Laboratory data

Researchers measured Ni (typical value, 298 K) and found that its thermal conductivity is 92.05 W/(m K). Researchers measured Re (polycrystal, hcp, 400 K) and found that its thermal conductivity is 47 W/(m K). When UN (cubic) is measured, the thermal conductivity is 12.5 W/(m K). When B (173.2 K) is measured, the thermal conductivity is 72 W/(m K). When Yb0.2Lu1.8O3 (ceramic, 92 K) is measured, the thermal conductivity is 32 W/(m K). When UO2 (200 K) is measured, the thermal conductivity is 13.1 W/(m K). When Ti (commercially pure grade TA2, 298 K) is measured, the thermal conductivity is 16.3 W/(m K). When Rh (194 K) is measured, the thermal conductivity is 155 W/(m K).